compound, source, density [g/cm³]
"Sn (β (white tin, tetragonal), 293 K)", measured, 7.286
TcO2, measured, 6.9
"NH4Cl (solid, 298 K)", measured, 1.53
"CuFeS2 (chalcopyrite, specific gravity of mineral, rounded)", measured, 4.2
"HgCrO4 (monoclinic, 298 K)", measured, 6.06
"Mn4B (Fddd, δ, X-ray density)", measured, 6.87
"NaAlSiO4 (carnegieite, triclinic)", measured, 2.57
"Se (P3121, hexagonal A8)", measured, 4.845
W (initial density of shock samples), measured, 19.35
"(MgO)1(Al2O3)3.33 (spinel, 89.4 wt% Al2O3)", measured, 3.621
"Be (polycrystal, grade O-30H)", measured, 1.85
Eu2Ni17 (from lattice constants), measured, 8.883
ZrF4 (monoclinic), measured, 4.54
"TiO (Fm-3m, NaCl structure, about 16% of lattice sites vacant)", measured, 4.93
KBr0.30(CN)0.70 (orientationally disordered crystal), measured, 1.95
Sn2P2Se6 (monoclinic), measured, 4.99
"NaNbO3 (P2221, lueshite, orthorhombic perovskite, natural mineral)", measured, 4.44
"Mg3(PO4)2(H2O)8 (P21/c, bobierrite, calculated from X-ray cell)", measured, 2.17
Ni80P20 (amorphous), measured, 8.13
"CaFe(SiO3)2 (C2/c, hedenbergite)", measured, 3.53
"CrSi2 (experimental, not X-ray, 298 K)", measured, 4.93
TaC (listed as bulk density), measured, 14.7
FeBr2 (298 K), measured, 4.64
"Mg(NO3)2(H2O)6 (monoclinic, 298 K)", measured, 1.64